Laboratory data

compound, source, density [g/cm³]
NiO (bunsenite), experimental, 6.8
"KAlSi3O8 (P-1, microcline, calculated from X-ray cell)", experimental, 2.59
"PrCoO3 (perovskite, from unit-cell volume)", experimental, 7.575
Na2S2O3(H2O)5, experimental, 1.71
"Pd4Si (P-1, triclinic, calculated from X-ray cell)", experimental, 10.67
"ZrC (Fm-3m, NaCl type)", experimental, 6.44
"Cu2.1Fe0.9SnSe4 (tetragonal, calculated from X-ray cell)", experimental, 5.6
SiO2 (low tridymite (γ-tridymite in source's naming)), experimental, 2.28